[lab-measured] NbN: density = 8.41 g/cm³
[lab-measured] AlB12 (β, orthorhombic): density = 2.6 g/cm³
[lab-measured] KClO3 (293 to 298 K): density = 2.343 g/cm³
[lab-measured] Cs: density = 1.906 g/cm³
[lab-measured] Cs4Ge2Se6 (monoclinic, calculated from X-ray cell): density = 4.248 g/cm³
[lab-measured] CaMn2Be3(SiO4)3 (P21/c, trimerite, measured specific gravity): density = 3.474 g/cm³
[lab-measured] U (P42/mnm, β, 993 K): density = 18.13 g/cm³
[lab-measured] AgMg (beta', 450 K): density = 5.975 g/cm³
[lab-measured] Al2O3 (bulk literature value): density = 3.9 g/cm³
[lab-measured] Ti3SiC2: density = 4.52 g/cm³
[lab-measured] Pt0.9009Au0.0991: density = 21.2 g/cm³
[lab-measured] MgSO3(H2O)6 (R3, trigonal): density = 1.725 g/cm³